Laboratory data

In the laboratory, La1.86Sr0.14CuO4 shows a superconducting temperature of 36 K. According to lab measurements, Bi2Sr2CaCu2O8 (Bi-2212, onset, after cooling in Ar, oxygen-reduced) has a superconducting temperature of 95 K. According to lab measurements, GdMo6Se8 has a superconducting temperature of 5.6 K. In the laboratory, Nb0.62Pt0.38 (P42/mnm, CrFe type (tP30)) shows a superconducting temperature of 4.01 K. According to lab measurements, UPt3 (hexagonal) has a superconducting temperature of 0.52 K. According to lab measurements, YBa2Cu3O7 (film, onset, polycrystalline sputtered film on R-sapphire, zero resistance only at 70 K) has a superconducting temperature of 94 K. In the laboratory, Tl2Ba2Ca2Cu3O10 (film, 2223, dual dc magnetron sputtered on ZrO2) shows a superconducting temperature of 117 K. In the laboratory, OsW3 (approximate) shows a superconducting temperature of 3 K. According to lab measurements, YBa2Cu3O7 (film, zero resistance, CVD film on SrTiO3) has a superconducting temperature of 91.5 K. According to lab measurements, SmO0.85F0.15FeAs (1111) has a superconducting temperature of 43 K. According to lab measurements, HfNbTaTiZr (bcc) has a superconducting temperature of 6 K. In the laboratory, Pd7P3 (high-temperature, rhombohedral) shows a superconducting temperature of 1 K. According to lab measurements, YBa2Cu3O7 (Pmmm, Y123, oxygen content 7-delta) has a superconducting temperature of 90 K. In the laboratory, YBa2Cu3O7 (film, epitaxial film) shows a superconducting temperature of 90.7 K. According to lab measurements, Nb0.167Mo0.167Re0.167Ru0.167Rh0.167Pt0.167 (P63/mmc, hcp) has a superconducting temperature of 2.96 K. In the laboratory, Ba4C60 (noncubic) shows a superconducting temperature of 6.7 K. In the laboratory, BaPb0.75Bi0.25O3 (perovskite, approximate) shows a superconducting temperature of 13 K. According to lab measurements, MgAlB4 has a superconducting temperature of 12 K. In the laboratory, Cu1.85Mo6S8 (triclinic, high copper limit of phase) shows a superconducting temperature of 11 K. According to lab measurements, V3Ga has a superconducting temperature of 14.2 K. In the laboratory, KC8 (graphite intercalation compound) shows a superconducting temperature of 0.2 K. In the laboratory, Tl0.5Pb0.5Sr2Ca2Cu3O9 (P4/mmm, maximum value) shows a superconducting temperature of 120 K. In the laboratory, ErRh4B4 (re-entrant, normal again below magnetic ordering) shows a superconducting temperature of 8.7 K. According to lab measurements, YBa2Cu3O6.8 has a superconducting temperature of 83 K.